| Compound | Eg (eV) |
|---|---|
| ErPd2Sn | 0 |
| SnIn4S8 | 2.0 |